{"formula": "C (Fd-3m, diamond, single-crystal CVD diamond)", "source": "lab-measured", "thermal conductivity [W/(cm K)]": 24}
{"formula": "Ga0.51In0.49P (298 K)", "source": "lab-measured", "thermal conductivity [W/(cm K)]": 0.05}
{"formula": "AlAs (F-43m, zincblende, 298 K)", "source": "lab-measured", "thermal conductivity [W/(cm K)]": 0.98}
{"formula": "GaN (film, HVPE layer on sapphire, along c, 298 K)", "source": "lab-measured", "thermal conductivity [W/(cm K)]": 1.3}
{"formula": "C (diamond, type IIb, 273.2 K)", "source": "lab-measured", "thermal conductivity [W/(cm K)]": 15.2}
{"formula": "WC (293 K)", "source": "lab-measured", "thermal conductivity [W/(cm K)]": 1.17}
{"formula": "Bi (76 K)", "source": "lab-measured", "thermal conductivity [W/(cm K)]": 0.27}
{"formula": "Cr (500 K)", "source": "lab-measured", "thermal conductivity [W/(cm K)]": 0.85}
{"formula": "SiC (high-purity, 298 K)", "source": "lab-measured", "thermal conductivity [W/(cm K)]": 4.9}
{"formula": "Si (lightly doped, 300 K)", "source": "lab-measured", "thermal conductivity [W/(cm K)]": 1.5}
{"formula": "Mg2Al4Si5O18 (ceramic, cordierite, 673 K)", "source": "lab-measured", "thermal conductivity [W/(cm K)]": 0.021}
{"formula": "MnO (Verneuil-grown, unannealed, 310 K)", "source": "lab-measured", "thermal conductivity [W/(cm K)]": 0.1}
{"formula": "SiC (F-43m, β (3C, zincblende))", "source": "lab-measured", "thermal conductivity [W/(cm K)]": 3.9}
{"formula": "MgO (298.2 K)", "source": "lab-measured", "thermal conductivity [W/(cm K)]": 0.487}
{"formula": "Al2O3 (R-3c, ceramic, α, 99.9% pure, 3.99 g/cm3, grain size 15-45 um, 673 K)", "source": "lab-measured", "thermal conductivity [W/(cm K)]": 0.13}
{"formula": "Au (purity at least 99.9%, 100 K)", "source": "lab-measured", "thermal conductivity [W/(cm K)]": 3.45}
{"formula": "Al2O3 (ceramic, 99.7 grade)", "source": "lab-measured", "thermal conductivity [W/(cm K)]": 0.35}
{"formula": "Cr (bcc)", "source": "lab-measured", "thermal conductivity [W/(cm K)]": 0.921}
{"formula": "Y3Al5O12 (garnet)", "source": "lab-measured", "thermal conductivity [W/(cm K)]": 0.11}
{"formula": "Fe (at least 99.9% pure, 800 K)", "source": "lab-measured", "thermal conductivity [W/(cm K)]": 0.433}
{"formula": "TiO2 (P42/mnm, rutile, recommended value, 99.997% pure, in the basal plane, 100 K)", "source": "lab-measured", "thermal conductivity [W/(cm K)]": 0.169}
{"formula": "Ag (1200 K)", "source": "lab-measured", "thermal conductivity [W/(cm K)]": 3.58}
{"formula": "UO2.01 (ceramic, corrected to theoretical density; sintered in hydrogen at 1650 C, 333 K)", "source": "lab-measured", "thermal conductivity [W/(cm K)]": 0.07}
{"formula": "Y3Fe5O12 (garnet, 70 K)", "source": "lab-measured", "thermal conductivity [W/(cm K)]": 0.41}
{"formula": "Ta (body-centered cubic, 293 K)", "source": "lab-measured", "thermal conductivity [W/(cm K)]": 0.544}
{"formula": "Ca0.099Ba0.901TiO3 (sample density 5.6 g/cm3, 347.7 K)", "source": "lab-measured", "thermal conductivity [W/(cm K)]": 0.0335}
{"formula": "Ti (purity at least 99.9%, 1 K)", "source": "lab-measured", "thermal conductivity [W/(cm K)]": 0.0144}
{"formula": "C (Fd-3m, diamond)", "source": "lab-measured", "thermal conductivity [W/(cm K)]": 22.9}
{"formula": "ZrO2 (ceramic, 673 K)", "source": "lab-measured", "thermal conductivity [W/(cm K)]": 0.021}
{"formula": "Ca0.099Ba0.901TiO3 (sample density 5.6 g/cm3, 362.7 K)", "source": "lab-measured", "thermal conductivity [W/(cm K)]": 0.0325}
{"formula": "Bi (polycrystal, rhombohedral, 295 K)", "source": "lab-measured", "thermal conductivity [W/(cm K)]": 0.085}
{"formula": "AlP (F-43m, zincblende, lattice part, 300 K)", "source": "lab-measured", "thermal conductivity [W/(cm K)]": 0.9}